Reported measurements

Task: give the experimental result for Mg2SiO4 (forsterite, displacement along [-101], along [101]).
Answer: transverse speed of sound 5.617 km/s

Q: What transverse speed of sound has been measured for LiIO3 (α, along c, 293 K)?
A: 1.99 km/s.

Task: give the experimental result for Al2SiO5 (Pnma, sillimanite, Voigt average of single-crystal stiffnesses).
Answer: transverse speed of sound 5.417 km/s

Task: give the experimental result for SiO2 (amorphous, fused quartz).
Answer: transverse speed of sound 3.767 km/s

Task: give the experimental result for CaSO4 (anhydrite).
Answer: transverse speed of sound 3.13 km/s

Task: give the experimental result for TlCdF3 (Pm-3m, perovskite (cubic), Hill average from single-crystal constants, 298 K).
Answer: transverse speed of sound 1.756 km/s

Q: What transverse speed of sound has been measured for BC2N (polycrystal, cubic, nanocrystalline)?
A: 8.41 km/s.

Task: give the experimental result for PbI2 (P-3m1, CdI2 type, Hill average from single-crystal constants, 298 K).
Answer: transverse speed of sound 1.03 km/s

Q: What transverse speed of sound has been measured for Na2Al2Si3O10(H2O)2 (natrolite, quasi-transverse, displacement in the (001) plane, along [110])?
A: 2.97 km/s.

Q: What transverse speed of sound has been measured for Na0.44Ca0.56Al1.56Si2.44O8 (plagioclase, displacement along [010], along [001])?
A: 2.72 km/s.

Q: What transverse speed of sound has been measured for Fe?
A: 3.26 km/s.

Task: give the experimental result for Ba0.6K0.4BiO3 (ceramic, sintered, 95% dense, 8.5 MHz).
Answer: transverse speed of sound 2.6 km/s